Q: What Debye temperature has been measured for Ti4AlN3 (calorimetric)?
A: 506 °C.